Laboratory data

Q: What formation enthalpy has been measured for Al4C3 (rhombohedral)?
A: -50 kcal/mol.

Task: give the experimental result for YN (298 K).
Answer: formation enthalpy -72 kcal/mol

Task: give the experimental result for HfN.
Answer: formation enthalpy -81 kcal/mol

Q: What formation enthalpy has been measured for Sc2(SeO3)3(H2O)10 (298 K)?
A: -1330 kcal/mol.

Q: What formation enthalpy has been measured for SiO2 (β-cristobalite, 298 K)?
A: -209 kcal/mol.

Q: What formation enthalpy has been measured for KHg?
A: -11 kcal/mol.